Experimental results

By experiment, one obtains for V2.8Si2Co5.2 (I-43m, α-Mn type (χ phase)) a unit cell of a = 8.774 Å. Measurements on Eu2(SO3)3(H2O)3 (triclinic) yield a unit cell of a = 9.528 Å, b = 8.779 Å, c = 6.623 Å. Measurements on Er2ZrS5 (orthorhombic) yield a unit cell of a = 11.466 Å, b = 7.196 Å, c = 7.681 Å. Measurements on Ce2Li2Ge3 (Ce2Li2Ge3 type) yield a unit cell of a = 4.48 Å, b = 18.846 Å, c = 6.957 Å. Measurements on NiSc2 (fcc) yield a unit cell of a = 12.12 Å. By experiment, one obtains for DyCl3 (monoclinic) a unit cell of a = 6.91 Å, b = 11.94 Å, c = 6.4 Å. Measurements on Pr2Ir3Ge5 (U2Co3Si5 type) yield a unit cell of a = 10.185 Å, b = 11.9 Å, c = 6.045 Å. Measurements on La1.75Sr0.25CuO3.935 (powder, tetragonal oxygen-deficient K2NiF4 type) yield a unit cell of a = 3.775 Å, c = 13.247 Å. Measurements on UO2(OH)2 (β, monoclinic description of the orthorhombic cell, 294 K) yield a unit cell of a = 5.879 Å, b = 5.644 Å, c = 6.287 Å. Measurements on LuB12 (cubic) yield a unit cell of a = 7.464 Å. By experiment, one obtains for Li(NH4)2Bi(NO2)6 (Fm-3, K3Co(NO2)6 type) a unit cell of a = 10.63 Å. By experiment, one obtains for BaSi2O5 (sanbornite (β), natural) a unit cell of a = 7.688 Å, b = 13.523 Å, c = 4.629 Å. By experiment, one obtains for Ba3MnTi2O9 (P63/mmc, hexagonal BaTiO3 type) a unit cell of a = 5.74 Å, c = 14.1 Å. By experiment, one obtains for ZnI2 (P-3m1, CdI2 type) a unit cell of a = 4.25 Å, c = 6.54 Å. By experiment, one obtains for NH4Eu(SO4)2(H2O)4 a unit cell of a = 6.568 Å, b = 18.833 Å, c = 8.727 Å. Measurements on BaFe0.7Cu0.3O3 (Pm-3m, powder, cubic perovskite, nominal composition, minor BaCuO2 impurity, 298 K) yield a unit cell of a = 4.019 Å. By experiment, one obtains for NiTi (B19') a unit cell of c = 4.646 Å. Measurements on MgP4O11 yield a unit cell of a = 5.343 Å. By experiment, one obtains for NaZn(BH4)3 (powder, P21/c, 298 K) a unit cell of a = 8.271 Å, b = 4.524 Å, c = 18.757 Å. Measurements on BaThO3 (perovskite, perovskite cell with doubled a) yield a unit cell of a = 8.985 Å. By experiment, one obtains for CeBiTe3 (R-3m, Bi2Te2S type) a unit cell of a = 4.19 Å, c = 31.6 Å. Measurements on WAs2 yield a unit cell of a = 9.085 Å, b = 3.318 Å, c = 7.69 Å. By experiment, one obtains for PbCe2Se4 (I-43d, Th3P4 type) a unit cell of a = 9.045 Å. By experiment, one obtains for Li3As (P63/mmc, Na3As type) a unit cell of a = 4.396 Å. Measurements on BeAl2O4 yield a unit cell of a = 9.402 Å, b = 5.475 Å, c = 4.426 Å. Measurements on CsFeF4 (α, orthorhombic, 298 K) yield a unit cell of a = 7.73 Å. Measurements on CeNi4Cr (P6/mmm, polycrystal, CaCu5 type) yield a unit cell of a = 4.931 Å, c = 4.037 Å. Measurements on Mn (γ, fcc) yield a unit cell of a = 3.87 Å. Measurements on UCu5 (F-43m, AuBe5 type) yield a unit cell of a = 7.035 Å. By experiment, one obtains for Al13Co4 (τ2, C-centred) a unit cell of a = 39.84 Å, b = 8.148 Å, c = 32.23 Å. Measurements on SrMnO3 (P63/mmc, powder, hexagonal) yield a unit cell of a = 5.468 Å, c = 9.105 Å. Measurements on Mo2C (α, ultrathin CVD nanosheet crystal, nm-scale thickness) yield a unit cell of a = 4.77 Å, b = 5.98 Å, c = 5.21 Å.